Laboratory data

Researchers measured Mg2As2O7 (powder, thortveitite type) and found that its monoclinic angle β is 103.8 °.
When Cu3KS2 (CsAg3S2 type) is measured, the monoclinic angle β is 113.5 °.
When CoK2(PO3)4 is measured, the monoclinic angle β is 102.89 °.
When NaFeF4 (monoclinic, 298 K) is measured, the monoclinic angle β is 101.88 °.
When Mn13Al4Sb2Si2O28 (katoptrite) is measured, the monoclinic angle β is 101.38 °.
Researchers measured Na8Si4Te10 (monoclinic) and found that its monoclinic angle β is 99.22 °.
Researchers measured LiAlO2 (β, monoclinic) and found that its monoclinic angle β is 93.18 °.
When KAlSi3O8 (potassium feldspar, monoclinic) is measured, the monoclinic angle β is 115.99 °.
When Ca2B6O11(H2O)5 (colemanite) is measured, the monoclinic angle β is 110.1 °.
When CsMnF4(H2O)2 (described in C2, 298 K) is measured, the monoclinic angle β is 131.46 °.
Researchers measured FeSO4(H2O)4 (rozenite) and found that its monoclinic angle β is 90.3 °.
When Al(UO2)2(VO4)2(OH)(H2O)11 (vanuralite) is measured, the monoclinic angle β is 103 °.
Researchers measured Cs2(UO2)7(SeO4)2(SeO3)2(OH)4O2(H2O)5 and found that its monoclinic angle β is 91.171 °.
Researchers measured Na2Nb2O5F2 (monoclinic) and found that its monoclinic angle β is 90 °.
Researchers measured NaCoO2 (α, O'3) and found that its monoclinic angle β is 122.6 °.
When Mg9Zn4Mn2(OH)26(SO4)2(H2O)8 (mooreite) is measured, the monoclinic angle β is 92.7 °.
When CrCsHP3O10 is measured, the monoclinic angle β is 117.1 °.
Researchers measured Cu2Pd3Se4 (jaguéite, monoclinic) and found that its monoclinic angle β is 115.4 °.
When Na3Mn4AlSi8O22(OH)2 (kozulite, 298 K) is measured, the monoclinic angle β is 104.6 °.
Researchers measured Br2Sb3F16 and found that its monoclinic angle β is 93.7 °.
When ErBr3(H2O)6 (monoclinic) is measured, the monoclinic angle β is 93.33 °.
Researchers measured Rb2Sn2S8 (α, monoclinic) and found that its monoclinic angle β is 106.7 °.
Researchers measured CaFe(SiO3)2 (hedenbergite (diopside type), 298 K) and found that its monoclinic angle β is 104.23 °.
When Cs3BPAs (monoclinic) is measured, the monoclinic angle β is 110.18 °.